{"formula": "KAl11O17 (P63/mmc, beta alumina, from Arrhenius fit of conductivity times T, for K, 203 to 1093 K)", "source": "measured", "activation energy of ionic conduction [kJ/mol]": 28.4}
{"formula": "(CeO2)0.95(CaO)0.05 (fluorite, 5 mol% CaO doped, for O)", "source": "measured", "activation energy of ionic conduction [kJ/mol]": 80}
{"formula": "Ce0.8Gd0.2O1.9 (Fm-3m, ceramic, fluorite, total conductivity, sintered at 1473 K, for O, 673 to 973 K)", "source": "measured", "activation energy of ionic conduction [kJ/mol]": 81}
{"formula": "La0.9Sr0.1ScO3 (ceramic, perovskite, partial ionic conductivity, in air, acceptor-doped, oxygen-deficient O(3-delta), for O, 1073 K)", "source": "measured", "activation energy of ionic conduction [kJ/mol]": 68}
{"formula": "NaBr (extrinsic, for Na)", "source": "measured", "activation energy of ionic conduction [kJ/mol]": 77}
{"formula": "Na4.2Y0.6Te0.3Si2.7O9 (ceramic, Na5YSi4O12 type, grain part, glass-ceramic crystallized 900 C 5 h, for Na)", "source": "measured", "activation energy of ionic conduction [kJ/mol]": 18.7}
{"formula": "La0.51Li0.34TiO2.94 (for Li)", "source": "measured", "activation energy of ionic conduction [kJ/mol]": 35}
{"formula": "KCl (intrinsic, high-temperature region, for K, 773 to 998 K)", "source": "measured", "activation energy of ionic conduction [kJ/mol]": 196}